{"formula": "Al0.3Ga0.7As (with GaAs, Al0.3Ga0.7As's edge is higher)", "source": "experimental", "size of the conduction band offset [eV]": 0.23}
{"formula": "Al0.48In0.52As (with Ga0.47In0.53As)", "source": "experimental", "size of the conduction band offset [eV]": 0.5}
{"formula": "InP ((110) face, amorphous Ge on InP(110), with Ge, Ge's edge is higher)", "source": "experimental", "size of the conduction band offset [eV]": 0.04}
{"formula": "Ga2O3 (SiO2 by ALD, with SiO2, SiO2's edge is higher)", "source": "experimental", "size of the conduction band offset [eV]": 2.9}
{"formula": "Al2O3 (sample with low 7.0 eV gap, with Si, Al2O3's edge is higher)", "source": "experimental", "size of the conduction band offset [eV]": 2.2}
{"formula": "In0.53Ga0.47As (with InP, InP's edge is higher)", "source": "experimental", "size of the conduction band offset [eV]": 0.2}
{"formula": "CuIn3Se5 (film, derived from valence band offset and band gaps, with CdS, CdS's edge is higher)", "source": "experimental", "size of the conduction band offset [eV]": 0.33}
{"formula": "CdSe (F-43m, film, zincblende, type II alignment, with ZnTe)", "source": "experimental", "size of the conduction band offset [eV]": 1.2}
{"formula": "La2Hf2O7 (film, with Si)", "source": "experimental", "size of the conduction band offset [eV]": 2.1}
{"formula": "Si (thermal oxide, barrier from Si to oxide conduction band, with SiO2, SiO2's edge is higher)", "source": "experimental", "size of the conduction band offset [eV]": 2.9}
{"formula": "(Al0.35Ga0.65)2O3 (film, ALD Al2O3 on PLD film, type I, with Al2O3, Al2O3's edge is higher)", "source": "experimental", "size of the conduction band offset [eV]": 1.3}
{"formula": "Ga2O3 (C2/m, (-201) face, β, ALD amorphous SiO2 on crystal; from gaps and valence offset, with SiO2, SiO2's edge is higher)", "source": "experimental", "size of the conduction band offset [eV]": 3.6}
{"formula": "In0.53Ga0.47As (near 0 K, lattice matched, with InP, InP's edge is higher)", "source": "experimental", "size of the conduction band offset [eV]": 0.25}
{"formula": "InP (with In0.53Ga0.47As, 298 K)", "source": "experimental", "size of the conduction band offset [eV]": 0.23}
{"formula": "Cu2O (film, annealed at 573 K, with CuO, Cu2O's edge is higher)", "source": "experimental", "size of the conduction band offset [eV]": 0.96}
{"formula": "Si (thermal oxide gate barrier, no image-force lowering, with SiO2, SiO2's edge is higher)", "source": "experimental", "size of the conduction band offset [eV]": 3.1}